Experimental results

formula	transition pressure (lab-measured) [kbar]
RbI (Fm-3m, NaCl type, to CsCl structure)	4
Ce (γ, to α phase, approximate, 300 K)	7
SmS (Fm-3m, rocksalt, to isostructural metallic phase)	6.5
La (dhcp, to fcc, 298 K)	23
FeCl2 (CdCl2 type, to CdI2 type, approximate)	2